Values from experiment

## Sr2CuO3 (along the chains and within the dumbbells, for Cu-O)
Lab-measured results
bond length: 2 Å